Laboratory data

By experiment, one obtains for CuCr2S4 (Fd-3m, spinel) a unit cell of a = 9.822 Å.
Measurements on TlI (powder, high-temperature cubic, metastable at room temperature, 293 K) yield a unit cell of a = 4.211 Å.
By experiment, one obtains for Mn0.1Hg0.9Te (F-43m, zincblende) a unit cell of a = 6.45 Å.
By experiment, one obtains for AuMg (cubic) a unit cell of a = 3.266 Å.
By experiment, one obtains for AgInSe2 (I-42d, chalcopyrite) a unit cell of a = 6.09 Å, c = 11.67 Å.
Measurements on Sr(Cr0.5Re0.5)O3 ((NH4)3FeF6 type) yield a unit cell of a = 7.82 Å.
By experiment, one obtains for Er2SiO5 (RE2[SiO4]O structure type B, B2/b setting, unique axis c) a unit cell of a = 14.32 Å, b = 10.35 Å, c = 6.69 Å.
Measurements on UGaNi (P-62m, Fe2P type, 298 K) yield a unit cell of a = 6.725 Å.